Task: give the experimental result for ZrW1.5Mo0.5O8 (film, average, annealed polycrystalline coating, 298 to 873 K).
Answer: linear thermal expansion coefficient -7.7 10⁻⁶/K

Task: give the experimental result for Mo (673 K).
Answer: linear thermal expansion coefficient 5 10⁻⁶/K

Q: What linear thermal expansion coefficient has been measured for Nb2N (approximate value, 294 to 1272 K)?
A: 3.2 10⁻⁶/K.

Task: give the experimental result for Fe (293 to 373 K).
Answer: linear thermal expansion coefficient 11 10⁻⁶/K

Q: What linear thermal expansion coefficient has been measured for CuCl (F-43m, zincblende, 298 K)?
A: 14 10⁻⁶/K.

Q: What linear thermal expansion coefficient has been measured for Al (Fm-3m, fcc, 298 K)?
A: 24 10⁻⁶/K.

Q: What linear thermal expansion coefficient has been measured for SnO2?
A: 4.5 10⁻⁶/K.

Task: give the experimental result for Al (fcc).
Answer: linear thermal expansion coefficient 23 10⁻⁶/K

Task: give the experimental result for Al2SiO4F2 (topaz, along obtuse bisectrix, 313 K).
Answer: linear thermal expansion coefficient 4.8 10⁻⁶/K

Task: give the experimental result for GaP (500 K).
Answer: linear thermal expansion coefficient 5.5 10⁻⁶/K

Task: give the experimental result for CoSi2.
Answer: linear thermal expansion coefficient 10 10⁻⁶/K

Q: What linear thermal expansion coefficient has been measured for Hg (R-3m, A10, along c, 153 K)?
A: 50 10⁻⁶/K.

Task: give the experimental result for Be (grade S-200).
Answer: linear thermal expansion coefficient 12 10⁻⁶/K

Task: give the experimental result for Al2O3 (ceramic, 99.5% Al2O3 substrate, 298 to 773 K).
Answer: linear thermal expansion coefficient 7.5 10⁻⁶/K

Q: What linear thermal expansion coefficient has been measured for Mg0.8Fe0.2SiO3 (bronzite, along c, 298 to 1273 K)?
A: 17 10⁻⁶/K.

Task: give the experimental result for CuTa2O6 (Pmmm, orthorhombic, 773 to 1273 K).
Answer: linear thermal expansion coefficient 8 10⁻⁶/K